In the laboratory, Ag2Te (face-centred cubic, 523 K) shows a unit cell of a = 6.572 Å.

In the laboratory, BP (cF8) shows a unit cell of a = 4.54 Å.

According to lab measurements, Cd (P63/mmc, hcp, 293 K) has a unit cell of a = 2.973 Å, c = 5.605 Å.

In the laboratory, K4.6(NH4)1.4Zn4Sn5S17 (tetragonal) shows a unit cell of a = 13.829 Å, c = 9.81 Å.

According to lab measurements, Bi2S3 (D5_8 (stibnite type)) has a unit cell of a = 11.31 Å, b = 3.98 Å, c = 11.13 Å.

In the laboratory, (NH4)2SO4 (mascagnite) shows a unit cell of a = 5.99 Å, b = 10.64 Å, c = 7.8 Å.

In the laboratory, LaCr3Al9 (I4/mmm, ThMn12 type) shows a unit cell of a = 9.138 Å, c = 5.11 Å.

In the laboratory, UIn0.2Ni4.8 (F-43m, UNi5 type) shows a unit cell of a = 6.807 Å.